Reported measurements

Task: give the experimental result for ZnO (film, heavily Al-doped, degenerate n-type, resistivity 8.5e-5 ohm cm, Hall).
Answer: electron mobility 47.6 cm²/(V s)